When GaAs (bulk p-type, extrapolated to 0 K, for Cr, 0 K) is measured, the defect level above the valence band is 0.69 eV.

Researchers measured Ge (substitutional acceptor, 0/-, for Cu) and found that its defect level above the valence band is 0.04 eV.

When Ge (substitutional, acceptor 0/-, corrected for Poole-Frenkel effect, for Cr) is measured, the defect level above the valence band is 0.048 eV.

Researchers measured Ge (double acceptor, first ionization, for Ni) and found that its defect level above the valence band is 0.22 eV.

When InSe (acceptor, from fit to hole concentration versus temperature, for Cd) is measured, the defect level above the valence band is 0.45 eV.

When CdTe (acceptor, first ionization transition, for Cd vacancy-O_Te pair) is measured, the defect level above the valence band is 0.06 eV.

When Si ((111) face, interface defect, donor transition (+/0), peak of interface-state distribution, for Pb center (trivalent Si dangling bond at Si-SiO2 interface)) is measured, the defect level above the valence band is 0.3 eV.

When SiC (film, 4H, acceptor, unirradiated epilayer, Al acceptor density 5.3e15 cm-3, for Al) is measured, the defect level above the valence band is 0.2 eV.

When GaN (acceptor, for Si) is measured, the defect level above the valence band is 0.19 eV.

When GaAs (acceptor, Ni on Ga site, Ni3+/Ni2+, for Ni) is measured, the defect level above the valence band is 0.35 eV.

When CdTe (donor (0/+), substitutional on cation site, for Fe) is measured, the defect level above the valence band is 0.13 eV.

When GaAs (shallow acceptor, low concentration, for Zn) is measured, the defect level above the valence band is 0.031 eV.

When ZnGeP2 (acceptor, for Pt) is measured, the defect level above the valence band is 0.5 eV.

When Ge (acceptor, upper of two levels, for Mn) is measured, the defect level above the valence band is 0.37 eV.

Researchers measured InP (first acceptor, isolated substitutional, for Ni) and found that its defect level above the valence band is 0.48 eV.

Researchers measured Si (donor (0/+), activation enthalpy, p-type, for Ni) and found that its defect level above the valence band is 0.16 eV.

Researchers measured Ge (double acceptor, first level (0/-), for Mn) and found that its defect level above the valence band is 0.16 eV.

Researchers measured Si (donor-like, single vacancy, for vacancy) and found that its defect level above the valence band is 0.05 eV.

When Si (double donor (+/2+), interstitial, for Ti) is measured, the defect level above the valence band is 0.25 eV.

When Si (interstitial, 0/+ transition, emission activation energy, for Fe) is measured, the defect level above the valence band is 0.43 eV.

Researchers measured InP (acceptor, isolated substitutional, for Co) and found that its defect level above the valence band is 0.24 eV.

When GaN (film, acceptor, heavily doped epilayer (2e19 cm-3 Mg), fit with microcanonical distribution including excited states, for Mg) is measured, the defect level above the valence band is 0.16 eV.

Researchers measured Cu2O (Pn-3m, cuprite, acceptor, approximate, for Cu vacancy) and found that its defect level above the valence band is 0.3 eV.

When Si (interstitial Fe-substitutional B pair, for Fe-B pair) is measured, the defect level above the valence band is 0.1 eV.